PbSe (wavelengths above 3 um, 298 K) | experimental | refractive index 4.6
K3Cu3FeO2(SO4)4 (at 589 nm, least principal value) | experimental | refractive index 1.5
Al (at 281.8 nm) | experimental | refractive index 0.24
TlBr (extrapolated to infinite wavelength) | experimental | refractive index 2.3
Na2Al2Si3O10(H2O)2 (natrolite, mean of principal indices) | experimental | refractive index 1.5
FeCO3 (at 589 nm, siderite, least principal value) | experimental | refractive index 1.6
K0.421Na0.523Ca0.056Al1.056Si2.944O8 (at 589 nm, anorthoclase, greatest principal value) | experimental | refractive index 1.5
InAs (at 10000 nm) | experimental | refractive index 3.4